Reported measurements

## EuBr3 (Cmcm, orthorhombic, 298.15 K)
Experimental results
formation enthalpy: -753 kJ/mol